Energy gap
- Ti3GeC2: 0 eV
- Cs2CdGe3Se8: 2.49 eV